Values from experiment

When FeCl2(H2O)4 (P21/c, monoclinic) is measured, the density is 1.9 g/cm³.
Researchers measured Ni0.956Mo0.044 (293 K) and found that its density is 9 g/cm³.
Researchers measured UO3 (γ, monoclinic pseudo-tetragonal) and found that its density is 8 g/cm³.
When YbH2 (orthorhombic) is measured, the density is 8.1 g/cm³.